## Li2PdF6 (P42/mnm, trirutile)
Lab-measured results
unit cell: a = 4.61 Å, c = 8.98 Å

## La2O3(UO3)4(H2O)4 (hexagonal)
Lab-measured results
unit cell: a = 6.878 Å, c = 6.871 Å

## Sm2S3 (I-43d, γ, Th3P4-defect structure)
Lab-measured results
unit cell: a = 8.43 Å

## N2 (P63/mmc, β, hcp, 39 K)
Lab-measured results
unit cell: a = 4.034 Å

## Al2O3 (R-3c, ruby, Cr3+-doped laser crystal)
Lab-measured results
unit cell: a = 4.759 Å, c = 12.989 Å

## Cu2CoSnSe4 (tetragonal)
Lab-measured results
unit cell: a = 5.667 Å

## PdAs2 (cubic)
Lab-measured results
unit cell: a = 5.982 Å

## TiC (Fm-3m, powder, NaCl type, ball-milled 5 h, nominal composition Ti55C45)
Lab-measured results
unit cell: a = 4.33 Å